Laboratory data

UPt3 (hexagonal, shear wave along b, polarised along c) was studied experimentally, and its elastic constant C44 equals 37 GPa.
Kr (Fm-3m, fcc, 10 K) was studied experimentally, and its elastic constant C44 equals 2.7 GPa.
LiIO3 (point group 6) was studied experimentally, and its elastic constant C44 equals 18 GPa.
K (295 K) was studied experimentally, and its elastic constant C44 equals 1.9 GPa.
As measured, Al2O3 (α (sapphire)) is found to have an elastic constant C44 of 146 GPa.
As measured, Ag0.97Sn0.03 is found to have an elastic constant C44 of 46 GPa.
As measured, KI (298 K) is found to have an elastic constant C44 of 3.8 GPa.
As measured, UAl2 (cubic, 298 K) is found to have an elastic constant C44 of 55 GPa.
As measured, Cr2O3 (R-3c, 298 K) is found to have an elastic constant C44 of 159 GPa.
As measured, BeO (hexagonal, 298 K) is found to have an elastic constant C44 of 153 GPa.
As measured, MgSiO3 (enstatite (orthorhombic pyroxene), 298 K) is found to have an elastic constant C44 of 78 GPa.
As measured, Ta (cubic, 298 K) is found to have an elastic constant C44 of 83 GPa.
As measured, CdTe (cubic, 298 K) is found to have an elastic constant C44 of 20 GPa.
As measured, GdAlO3 (orthorhombic perovskite, orthorhombic axes, Pbnm setting) is found to have an elastic constant C44 of 155 GPa.
As measured, PbSe (298 K) is found to have an elastic constant C44 of 16 GPa.
Mg2SiO4 (wadsleyite (β), 298 K) was studied experimentally, and its elastic constant C44 equals 112 GPa.
As measured, CsBr (adiabatic, 300 K) is found to have an elastic constant C44 of 7.5 GPa.
As measured, Sr(NO3)2 (293 K) is found to have an elastic constant C44 of 16 GPa.
As measured, Fe (Im-3m, α, isothermal, 293 K) is found to have an elastic constant C44 of 116 GPa.
As measured, Ge (high purity, 77 K) is found to have an elastic constant C44 of 68 GPa.
As measured, V is found to have an elastic constant C44 of 43 GPa.
HgTe (F-43m, zinc blende) was studied experimentally, and its elastic constant C44 equals 23 GPa.
Ge (298 K) was studied experimentally, and its elastic constant C44 equals 67 GPa.
As measured, Nd3Ga5O12 (Ia-3d, garnet) is found to have an elastic constant C44 of 84 GPa.
As measured, Au (298 K) is found to have an elastic constant C44 of 44 GPa.
As measured, PbSe (298 K) is found to have an elastic constant C44 of 16 GPa.
As measured, LiGaO2 (mm2) is found to have an elastic constant C44 of 56 GPa.
As measured, HgS (β, 300 K) is found to have an elastic constant C44 of 26 GPa.
SiO2 (quartz, constant electric field) was studied experimentally, and its elastic constant C44 equals 58 GPa.
As measured, Al (isothermal, 293 K) is found to have an elastic constant C44 of 28 GPa.
As measured, LiI (Fm-3m, NaCl type, 295 K) is found to have an elastic constant C44 of 14 GPa.
As measured, PbSe (Fm-3m, 298 K) is found to have an elastic constant C44 of 16 GPa.